Reported measurements

formula	saturation moment per atom (measured) [μB]
Fe (Im-3m, film, bcc, 5.7 monolayers on Ag(001), Au capped, 4 K)	2.5
LaCo5	1.2
MgFe2O4 (spinel, heat treatment beta)	0.32
Ni3Al	0.058